{"formula": "Si (intrinsic, nominal value, 298 K)", "source": "experimental", "hole mobility [cm²/(V s)]": 480}
{"formula": "CdTe (impurity concentration 1e14 cm-3, 300 K)", "source": "experimental", "hole mobility [cm²/(V s)]": 100}
{"formula": "PbTe (altaite)", "source": "experimental", "hole mobility [cm²/(V s)]": 840}
{"formula": "Si0.937Ge0.063 (p-type, acceptors 0.94e15 cm-3, relaxed, drift, 300 K)", "source": "experimental", "hole mobility [cm²/(V s)]": 376}
{"formula": "CdSe (F-43m, zincblende)", "source": "experimental", "hole mobility [cm²/(V s)]": 15}
{"formula": "InSb (F-43m, zincblende, approximate, doping below 1e15 cm-3, 300 K)", "source": "experimental", "hole mobility [cm²/(V s)]": 1500}
{"formula": "GaAs (rounded to two digits, 298 K)", "source": "experimental", "hole mobility [cm²/(V s)]": 400}
{"formula": "Si (bulk)", "source": "experimental", "hole mobility [cm²/(V s)]": 450}
{"formula": "GaP (298 K)", "source": "experimental", "hole mobility [cm²/(V s)]": 150}
{"formula": "SiC (F-43m, 3C, doping 1e16 cm-3, 298 K)", "source": "experimental", "hole mobility [cm²/(V s)]": 40}
{"formula": "Hg0.74Cd0.26Te (film, 2.7e+16 carriers per cm³, p-type, arsenic-doped MOCVD epitaxial layer, Hall, 77 K)", "source": "experimental", "hole mobility [cm²/(V s)]": 351}
{"formula": "GaAs (film, 2e+17 carriers per cm³, p-type, Mn-doped, Hall, 296 K)", "source": "experimental", "hole mobility [cm²/(V s)]": 270}
{"formula": "C (Fd-3m, diamond, p-type semiconducting diamond, Hall, 298 K)", "source": "experimental", "hole mobility [cm²/(V s)]": 1550}
{"formula": "ZnSnP2 (1.4e+17 carriers per cm³, p-type, ordered, 298 K)", "source": "experimental", "hole mobility [cm²/(V s)]": 46}
{"formula": "Ge0.82Mn0.1Sb0.08Te (8.4e+20 carriers per cm³, p-type, nominal composition, 298 K)", "source": "experimental", "hole mobility [cm²/(V s)]": 4.01}
{"formula": "Cu2ZnSnS4 (film, 3.9e+16 carriers per cm³, p-type polycrystalline film)", "source": "experimental", "hole mobility [cm²/(V s)]": 30}